Values from experiment

Nb | measured | elastic constant C12 134 GPa
PbSe (cubic, 77.4 K) | measured | elastic constant C12 20 GPa
KCl (220 K) | measured | elastic constant C12 6.1 GPa
PbS (galena, 298 K) | measured | elastic constant C12 33 GPa
LiNbO3 (trigonal, 298 K) | measured | elastic constant C12 55 GPa
KCl (sylvite, 298 K) | measured | elastic constant C12 7 GPa
Ag2Al (P63/mmc, hcp, 298 K) | measured | elastic constant C12 85 GPa
InAs (2 K) | measured | elastic constant C12 47 GPa
V2O3 (trigonal, 293 K) | measured | elastic constant C12 71 GPa
Ag0.9647Zn0.0353 (298 K) | measured | elastic constant C12 93 GPa
Ag (Fm-3m, A1, adiabatic, 298 K) | measured | elastic constant C12 93 GPa
CaO (Fm-3m, NaCl type, adiabatic, 298 K) | measured | elastic constant C12 59 GPa